Task: give the experimental result for Sn (polycrystal, self-annealed, fine grained, 298 K).
Answer: Young's modulus 44.3 GPa

Task: give the experimental result for SiC (whisker, along whisker axis).
Answer: Young's modulus 450 GPa

Task: give the experimental result for Ag (Fm-3m, fcc, hard-drawn metal).
Answer: Young's modulus 77.5 GPa

Q: What Young's modulus has been measured for CaF2 (Fm-3m, fluorite, along [100])?
A: 141 GPa.

Task: give the experimental result for CuGaTe2.
Answer: Young's modulus 60.4 GPa

Q: What Young's modulus has been measured for Fe (along [111])?
A: 279 GPa.

Task: give the experimental result for SiO2 (amorphous, vitreous silica, 298 K).
Answer: Young's modulus 73 GPa

Q: What Young's modulus has been measured for Be2C (fiber or wire)?
A: 310 GPa.